Reported measurements

composition	electron mass (experimental) [m_e]
SiC (P63mc, 4H, axially averaged analysis, in the basal plane)	0.42
GaAs (F-43m, zincblende, Gamma valley, 300 K)	0.067
Si (in-plane mass of electrons in MOSFET inversion layer)	0.19
InN (P63mc, wurtzite, recommended band-edge value, corrected for nonparabolicity)	0.07
Ge (Fd-3m, diamond, longitudinal, 4.2 K)	1.58
InSb (zone-centre conduction band minimum)	0.014
GaP (F-43m, zinc blende, longitudinal)	7.25